Experimental results

As measured, TlPbAs3S6 (edenharterite) is found to have a unit cell of b = 47.51 Å. As measured, CuInSe2 (I-42d, chalcopyrite, Cu:In:Se = 24.4:23.7:51.9) is found to have a unit cell of a = 5.78 Å, c = 11.57 Å. PrRu2Ge2 (I4/mmm, CeAl2Ga2 type) was studied experimentally, and its unit cell equals a = 4.26 Å, c = 10.02 Å. As measured, CaCu1.75As2 (I4/mmm, ThCr2Si2 type, Cu site partly occupied, nominal CaCu2As2) is found to have a unit cell of a = 4.13 Å, c = 10.25 Å. As measured, Gd0.6Ca0.4Ba1.6Sr0.4Cu3O6.07 (polycrystal, tetragonal RE-123 structure) is found to have a unit cell of a = 3.87 Å, c = 11.7 Å. AgTl2Bi(NO2)6 (Fm-3, K3Co(NO2)6 type) was studied experimentally, and its unit cell equals a = 11.06 Å. Ca0.98Gd0.02Bi4Ti4O15 (ceramic, orthorhombic A21am, 0.2 wt% MnCO3 added, 298 K) was studied experimentally, and its unit cell equals a = 5.43 Å, b = 5.41 Å, c = 40.71 Å. Tl0.7Cd0.3BaLaCuO5 (P4/mmm) was studied experimentally, and its unit cell equals a = 3.84 Å, c = 9.16 Å. As measured, Rb7Th6F31 (R-3, rhombohedral) is found to have a unit cell of a = 15.39 Å, c = 10.73 Å. Cu3Sb (cubic, CaF2-related) was studied experimentally, and its unit cell equals a = 6 Å. YbNi4B (P6/mmm, 298 K) was studied experimentally, and its unit cell equals a = 4.96 Å. As measured, CaGeN2 (I-42d, chalcopyrite) is found to have a unit cell of a = 5.43 Å, c = 7.15 Å. CoO (Fm-3m, NaCl structure) was studied experimentally, and its unit cell equals a = 4.26 Å. As measured, C70 (hcp fullerite, grown from toluene solution) is found to have a unit cell of a = 10.1 Å, c = 17 Å. As measured, Mo2C (P63/mmc, hexagonal, cell with doubled a axis) is found to have a unit cell of a = 6 Å, c = 4.72 Å. As measured, Dy6CoGe2S14 (hexagonal) is found to have a unit cell of a = 9.75 Å, c = 5.76 Å. As measured, LaCrO3 (orthorhombic perovskite) is found to have a unit cell of a = 5.51 Å, b = 7.79 Å, c = 5.48 Å. As measured, YbIn2Se4 (orthorhombic, subcell) is found to have a unit cell of a = 10.8 Å, b = 10.94 Å, c = 6.36 Å. Pb6Bi2Na2(PO4)6Cl2 (P63/m, apatite) was studied experimentally, and its unit cell equals a = 9.85 Å, c = 7.2 Å. As measured, Ba3(PO4)2 (rhombohedral, hexagonal axes) is found to have a unit cell of a = 5.6 Å, c = 21 Å. Al(UO2)2(VO4)2(OH)(H2O)8 (metavanuralite) was studied experimentally, and its unit cell equals a = 10.46 Å, b = 8.44 Å, c = 10.43 Å. Zr (Im-3m, β, bcc, high-temperature phase) was studied experimentally, and its unit cell equals a = 3.62 Å. As measured, Ca3SiO5 (R-3m, trigonal) is found to have a unit cell of a = 7.08 Å, c = 24.94 Å. In0.58Ga0.42As0.9P0.1 (F-43m, zinc blende, on InP) was studied experimentally, and its unit cell equals a = 5.87 Å. As measured, Mg3NF3 (Pm-3m, powder, cubic) is found to have a unit cell of a = 4.22 Å. Ba(Ni0.5U0.5)O3 (perovskite, (NH4)3FeF6 type) was studied experimentally, and its unit cell equals a = 8.34 Å. As measured, TiNi (film, phase in multiphase electroexplosion-alloyed layer on steel) is found to have a unit cell of a = 3.01 Å. As measured, Rb2AgI3 (K2AgI3 type) is found to have a unit cell of a = 10.26 Å, b = 4.89 Å, c = 20.06 Å. As measured, CdSe (β, cubic) is found to have a unit cell of a = 6.05 Å. As measured, Li0.62Ti0.32Fe2.03O4 (Fd-3m, powder, spinel, single-phase refinement, composition from ICP) is found to have a unit cell of a = 8.33 Å. As measured, CoSb2O6 (P42/mnm, trirutile) is found to have a unit cell of a = 4.65 Å, c = 9.28 Å. Au0.5Cu0.45Ga0.05 (AuCu-III, Au2CuZn type) was studied experimentally, and its unit cell equals a = 8.92 Å, b = 4.56 Å, c = 2.83 Å.